Table 2. Energy gap of some solids
Material	$E_g$ (eV)
CsZnYSe3	2.41
Cs2Au2Br6	1.6